Measured properties

In the laboratory, TaS2 (1s) shows a density of 7.16 g/cm³. According to lab measurements, Hg4SiS6 (monoclinic) has a density of 6.67 g/cm³.